Experimental results

Researchers measured U (limit T to 0 K, calorimetric) and found that its Debye temperature is 248 K.